Values from experiment

Researchers measured TiAl (γ, 53-56 at.% Al, for Ti) and found that its diffusion prefactor D0 is 0.0143 cm²/s.